Measured properties

As measured, InF3 is found to have a melting point of 1170 °C.

PmF3 was studied experimentally, and its melting point equals 1340 °C.

NbBr5 was studied experimentally, and its melting point equals 266 °C.

VN was studied experimentally, and its melting point equals 2180 °C.

Ga (freezing point, IPTS-68 scale) was studied experimentally, and its melting point equals 30 °C.

Mg5Gd (F-43m, Cd45Sm11 type, incongruent) was studied experimentally, and its melting point equals 642 °C.

K2TaCl6 was studied experimentally, and its melting point equals 732 °C.

Sb was studied experimentally, and its melting point equals 627 °C.